Experiments find that KZnF3 (Pm-3m, perovskite) has a unit cell of a = 4.05 Å.
Experiments find that HgS (cinnabar) has a unit cell of a = 4.15 Å, c = 9.5 Å.
Experiment gives Ni2MnAl a unit cell of a = 5.81 Å.
Experiment gives La2GeS5 (monoclinic) a unit cell of a = 7.89 Å.
Experiments find that Tl2Ba2CuO6 (tetragonal, approximate) has a unit cell of c = 23.2 Å.
Experiment gives Al2O3 (δ) a unit cell of a = 7.94 Å.
Experiments find that U3Ni3Sn4 (I-43d, Y3Au3Sb4 type, 298 K) has a unit cell of a = 9.35 Å.
Experiments find that Fe (Im-3m, α (bcc), ferromagnetic, slight tetragonality neglected, 298 K) has a unit cell of a = 2.87 Å.
Experiments find that CoO (NaCl type, defect or distorted structure) has a unit cell of a = 4.27 Å.
Experiment gives SrAl2(CO3)2(OH)4(H2O) (strontiodresserite) a unit cell of a = 9.17 Å, b = 16.04 Å, c = 5.6 Å.
Experiment gives Al2O3 (powder, α) a unit cell of c = 12.99 Å.
Experiments find that HgTe (F-43m, zincblende (B3)) has a unit cell of a = 6.4 Å.
Experiments find that La4CoS7 (tetragonal K2NiF4 type, subcell; superstructure has 4a) has a unit cell of a = 4.1 Å.
Experiments find that Sc2Dy3S7 (monoclinic Y5S7 type) has a unit cell of a = 12.36 Å, b = 3.73 Å, c = 11.3 Å.
Experiment gives CsCdTbSe3 (orthorhombic, 153 K) a unit cell of a = 4.26 Å, b = 15.83 Å, c = 11.11 Å.
Experiments find that Cu2O (cubic) has a unit cell of a = 4.27 Å.